LiC12 is a metallic conductor, and has no band gap. ThPd2B2C is metallic, so its band gap is 0 eV.